Experiments find that Si3N4 (ceramic, commercial bearing-type ball) has a Vickers hardness of 1600 kgf/mm².
Experiments find that W ((100) face, 100 g load, grown on a Pintsch wire) has a Vickers hardness of 360 kgf/mm².
Experiment gives Ag3AuTe2 (I4132, petzite, 10 g load) a Vickers hardness of 48 kgf/mm².
Experiment gives Ti27.5Al11.8Zr1.5Nb10.9N48.3 (Fm-3m, film, NaCl type, arc ion plated on high-speed steel, -200 V bias) a Vickers hardness of 3100 kgf/mm².
Experiments find that TiN (film, HV0.02, CVD layer on S6-5-2 steel) has a Vickers hardness of 1820 kgf/mm².
Experiment gives MoNbTaTiV (polycrystal, as cast, 298 K) a Vickers hardness of 443 kgf/mm².
Experiments find that Bi6Te2O13 (pingguite, 50 g load) has a Vickers hardness of 510 kgf/mm².
Experiments find that ZnGeAs2 (chalcopyrite, microhardness, load 0.2-0.5 N) has a Vickers hardness of 640 kgf/mm².
Experiments find that Al2O3 (ceramic, approximate) has a Vickers hardness of 2250 kgf/mm².
Experiments find that ZrC (Fm-3m, NaCl type) has a Vickers hardness of 2920 kgf/mm².
Experiment gives PbS (galena, natural mineral, mean of reported values) a Vickers hardness of 79 kgf/mm².
Experiment gives B4C (microhardness, 50 g load) a Vickers hardness of 3700 kgf/mm².
Experiment gives NbB2 (50 g load, 294 K) a Vickers hardness of 2900 kgf/mm².
Experiment gives Fe3C (cementite, approximate value) a Vickers hardness of 1000 kgf/mm².
Experiments find that FeB (orthorhombic) has a Vickers hardness of 1900 kgf/mm².
Experiment gives Ag (polycrystal, annealed in Ar) a Vickers hardness of 30 kgf/mm².